Laboratory data

| formula | unit cell, measured |
|---|---|
| Yb2Co3Ga9 (Y2Co3Ga9 type) | a = 12.691 Å, b = 7.327 Å, c = 9.353 Å |
| Ce0.8Nd0.2Al2 | a = 8.05 Å |
| Sr(UO2)3(SeO3)2O2(H2O)4 | a = 17.014 Å, b = 7.064 Å, c = 7.108 Å |
| Nd2(SO4)3(H2O)8 | a = 18.43 Å, b = 6.837 Å, c = 13.66 Å |